Laboratory data

SrCeO3 (orthorhombic perovskite) | experimental | unit cell a = 5.986 Å, b = 8.531 Å, c = 6.125 Å
La2CuO4 (ceramic, non-superconducting majority phase of phase-separated La2CuO4+delta, 20 K) | experimental | unit cell a = 5.337 Å, b = 13.12 Å, c = 5.417 Å
KCa2Si8O18(OH)(H2O)6 (rhodesite) | experimental | unit cell a = 23.416 Å, b = 6.555 Å, c = 7.05 Å
Cs2KEuCl6 (Fm-3m, elpasolite (cubic K2NaAlF6 type)) | experimental | unit cell a = 11.18 Å
YGe2 (P6/mmm, AlB2 type) | experimental | unit cell a = 3.935 Å, c = 4.139 Å
Na2WO4(H2O)2 (powder, 298 K) | experimental | unit cell a = 8.456 Å, b = 10.601 Å, c = 13.842 Å
KCl (doped with Mn, annealed at 240 C and quenched, traces of K-Mn chloride precipitate, 298 K) | experimental | unit cell a = 6.291 Å
Te (hexagonal, A8) | experimental | unit cell a = 4.445 Å, c = 5.912 Å
CaNaPO4 (P-3m1) | experimental | unit cell a = 5.24 Å, c = 7.14 Å
Cr2O3 (R-3c, hexagonal) | experimental | unit cell a = 4.954 Å
Sr(Li0.5Re0.5)O3 (Fm-3m, (NH4)3FeF6 type) | experimental | unit cell a = 7.87 Å
K0.76Nb0.64Al0.49As0.91O5 (powder, KTP type) | experimental | unit cell a = 10.657 Å, b = 13.039 Å, c = 6.65 Å